Experimental results

Q: What superconducting temperature has been measured for TaS2 (highest measured value)?
A: 0.8 K.

Q: What superconducting temperature has been measured for Nb6Sn5 (Sn5Ti6 type (oI44))?
A: 2.8 K.

Q: What superconducting temperature has been measured for NbC0.89 (before implantation, approximate)?
A: 4 K.

Q: What superconducting temperature has been measured for La1.8Sr0.2CuO4 (K2NiF4 type, approximate)?
A: 38 K.

Task: give the experimental result for Ta15.5Nb15.5Hf23U23Ti23 (Im-3m, bcc, arc-melted, nominal composition).
Answer: superconducting temperature 3.2 K

Task: give the experimental result for Ti2InC.
Answer: superconducting temperature 3.1 K

Q: What superconducting temperature has been measured for V3Si0.2Ge0.8 (Pm-3n, Cr3Si type)?
A: 6.1 K.

Q: What superconducting temperature has been measured for Ta3Sn (Pm-3n, A15, composition approximate)?
A: 8.3 K.

Task: give the experimental result for Nb0.35Ti0.15Zr0.50 (after anneal).
Answer: superconducting temperature 9.3 K

Q: What superconducting temperature has been measured for Tl2Ba2CuO6 (Tl-2201, annealed in Ar at 300 C)?
A: 10 K.

Task: give the experimental result for YBa2Cu4O8 (oxygen content up to 8.0).
Answer: superconducting temperature 80 K

Task: give the experimental result for Nd1.85Ce0.15CuO3.93 (tetragonal, electron-doped).
Answer: superconducting temperature 24 K

Task: give the experimental result for Tl2Ba2Ca2Cu3O10 (Tl-2223, treated in H2).
Answer: superconducting temperature 116 K

Q: What superconducting temperature has been measured for In5Bi3 (tetragonal)?
A: 4.1 K.

Q: What superconducting temperature has been measured for FeSe (thin flake, before electron doping by gating)?
A: 10 K.

Task: give the experimental result for TlBa2Ca2Cu3O9 (Tl-1223, after nitrogen anneals).
Answer: superconducting temperature 121 K